Measurements on SrFe12O19 (relative to Rh, 12k site, for Fe, 300 K) yield an isomer shift of 0.25 mm/s.
By experiment, one obtains for Gd2FeNbO7 (powder, distorted pyrochlore, relative to alpha-Fe; outer doublet, one of three Fe sites, for Fe, 298 K) an isomer shift of 0.24 mm/s.
Measurements on Mg2Sn (119Sn, against BaSnO3 at 77 K, for Sn) yield an isomer shift of 1.908 mm/s.
By experiment, one obtains for Sn(SO3F)2 (relative to BaSnO3 source at room temperature, for Sn, 77 K) an isomer shift of 4.06 mm/s.
By experiment, one obtains for Pd1.5MnSb (relative to InSb at 100 K, for Sb, 100 K) an isomer shift of 0.9 mm/s.
Measurements on Ru(NH3)5(SO2)Cl2 (relative to Ru metal, for Ru, 4.2 K) yield an isomer shift of -0.61 mm/s.
By experiment, one obtains for K2Ru(CN)5(NO) (relative to Ru metal, for Ru, 4.2 K) an isomer shift of -0.06 mm/s.
By experiment, one obtains for YbIr2 (against V(Os) source, for Ir) an isomer shift of 0.96 mm/s.
Measurements on SnNbS2 (relative to BaSnO3, for Sn, 78 K) yield an isomer shift of 3.13 mm/s.
By experiment, one obtains for Fe2(SO4)3 (powder, rhombohedral, against metallic iron, for Fe, 298 K) an isomer shift of 0.48 mm/s.
By experiment, one obtains for Fe0.75Mg0.25O (Fm-3m, NaCl structure, relative to stainless steel, for Fe, 300 K) an isomer shift of 1.15 mm/s.
By experiment, one obtains for SnIF (against alpha-Sn, for Sn, 80 K) an isomer shift of 1.56 mm/s.
Measurements on SbSBr (against SnO2 (121Sn source), for Sb, 77 K) yield an isomer shift of -15.5 mm/s.
Measurements on NpAl4 (relative to NpO2, for Np, 4.2 K) yield an isomer shift of 14 mm/s.
By experiment, one obtains for FeNb0.6W0.4O4 (Fe3+ doublet, relative to Rh matrix, for Fe, 300 K) an isomer shift of 0.34 mm/s.
Measurements on PtO2 (relative to 195Au/Pt source, for Pt) yield an isomer shift of -0.4 mm/s.
By experiment, one obtains for KFe3AlSi3O10(OH)2 (annite, relative to Fe foil, Fe2+ at M2 site, natural sample with some Fe3+, for Fe, 298 K) an isomer shift of 1.12 mm/s.
Measurements on LaFe4P12 (Im-3, filled skutterudite, relative to Fe, for Fe, 300 K) yield an isomer shift of 0.05 mm/s.
Measurements on SnS (relative to alpha-Sn, for Sn) yield an isomer shift of 1.16 mm/s.
By experiment, one obtains for SnS2 (berndtite, against SnO2; octahedral Sn4+, for Sn, 298 K) an isomer shift of 1.03 mm/s.
By experiment, one obtains for EuAl2 (153Eu 97-keV transition, relative to Eu2O3, for Eu, 4.2 K) an isomer shift of 9.3 mm/s.
Measurements on SbSI (relative to SnO2, for Sb, 77 K) yield an isomer shift of -14.2 mm/s.
By experiment, one obtains for TeCl4 (against 125I in Cu source, for Te, 77 K) an isomer shift of 1.2 mm/s.
By experiment, one obtains for Ba0.15La0.85CoO3 (relative to Fe metal; low-energy line, low-spin trivalent and tetravalent sites, for Fe, 405 K) an isomer shift of 0.25 mm/s.